Experiment gives HgTe (Γ6-Γ8 separation, 300 K) a gap (negative if inverted) of -122 meV.